Q: What melting point has been measured for Nb (bcc)?
A: 2500 °C.

Task: give the experimental result for Na2S2O3(H2O)5.
Answer: melting point 46 °C

Q: What melting point has been measured for Ca3(PO4)2 (crystalline form)?
A: 1720 °C.

Task: give the experimental result for Dy2Sn2Se7 (incongruent).
Answer: melting point 750 °C

Task: give the experimental result for DyCl3.
Answer: melting point 647 °C

Task: give the experimental result for Ni3PbTe3 (incongruent).
Answer: melting point 747 °C

Q: What melting point has been measured for Bi2Te3 (congruent)?
A: 586 °C.

Task: give the experimental result for CaMgSi2O6 (diopside, nitrogen gas thermometer scale).
Answer: melting point 1391.2 °C

Task: give the experimental result for Si (diamond).
Answer: melting point 1400 °C

Task: give the experimental result for Cr7C3.
Answer: melting point 1779 °C

Q: What melting point has been measured for GaSe (congruent)?
A: 938 °C.

Q: What melting point has been measured for NH4NO3 (solid)?
A: 165 °C.

Task: give the experimental result for KClO3 (decomposes at the same temperature).
Answer: melting point 368 °C

Q: What melting point has been measured for TlClO4?
A: 501 °C.

Q: What melting point has been measured for W2C?
A: 2855 °C.

Task: give the experimental result for NbBr5.
Answer: melting point 254 °C